Some typical values of the gap are 0 eV for Be22Mo, 0 eV for Be22W, 5.5 eV for beryllium sulphide and 0 eV for RuBe2.